[experimental] Al65Cu20Fe10Mn5 (one-dimensional quasicrystal, second of three variants): unit cell = a = 41.4 Å, c = 12 Å
[experimental] Al4.056Fe0.333Ti0.075Si1.536O9.768 (mullite, mullite phase in sintered ceramic): unit cell = a = 7.562 Å, b = 7.711 Å, c = 2.895 Å
[experimental] Ag2HgGeS4 (orthorhombic): unit cell = c = 6.596 Å
[experimental] ZrS2 (P-3m1, CdI2 type): unit cell = a = 3.63 Å, c = 5.85 Å